Measured properties

By experiment, one obtains for ScAuSi (P-6m2, hP6-ScAuSi type, for Au-Si) a bond length of 2.494 Å.

By experiment, one obtains for LiH (Fm-3m, rock-salt, for Li-H) a bond length of 2.043 Å.

Measurements on Al5BO9 (mean over Al3 site AlO5 polyhedron, for Al-O, 873 K) yield a bond length of 1.892 Å.

By experiment, one obtains for V3Rh (Pm-3n, A15, for V-V) a bond length of 2.39 Å.

By experiment, one obtains for FeS (P4/nmm, powder, mackinawite, for Fe-S) a bond length of 2.2558 Å.

By experiment, one obtains for CaAl2Si2O7(OH)2(H2O) (Cmcm, lawsonite, mean, octahedron, for Al-O) a bond length of 1.913 Å.

Measurements on USi (Pnma, FeB type, for Si-Si) yield a bond length of 2.36 Å.

By experiment, one obtains for Y2SiO5 (C2/c, monoclinic C2/c, mean over 7-coordinate Y(I) site, for Y-O) a bond length of 2.308 Å.

By experiment, one obtains for Mn9(OH)9(H2O)2(AsO3)(AsO4)2 (Pnma, synadelphite, As(III) site, for As-O) a bond length of 1.76 Å.

By experiment, one obtains for SiO2 (I-42d, β-cristobalite, for Si-O) a bond length of 1.618 Å.

By experiment, one obtains for Fe (Fm-3m, fcc, high-temperature phase, for Fe-Fe) a bond length of 2.58 Å.

By experiment, one obtains for Th3P4 (cubic, for Th-P) a bond length of 2.98 Å.

By experiment, one obtains for Co (α, hexagonal, for Co-Co, 293 K) a bond length of 2.4967 Å.

By experiment, one obtains for K4Ru2OCl10 (tetragonal, for Ru-Cl) a bond length of 2.34 Å.

By experiment, one obtains for CaAl2SiO6 (C2/c, Ca-Tschermaks, C-centered clinopyroxene, mean of 6, M1 site, for Al-O) a bond length of 1.947 Å.

By experiment, one obtains for Cu16Fe4.3Zn1.7Sn4S24 (I222, stannoidite, metal-metal contact, interstitial Cu to Cu in adjacent layers, for Cu-Cu) a bond length of 2.7 Å.